GeNb2 is metallic, so its band gap is 0 eV. For iron(III) niobate (FeNbO4), the band gap is 2.05 eV. Nickel(II) niobate (NiNb2O6) has a band gap of around 2.2 eV. CuNb3O8 possesses a band gap of approximately 1.3 eV. Nb4AlC3 is metallic, so its band gap is 0 eV. Another example is CsNdNb2O7, with a band gap of 3.64 eV.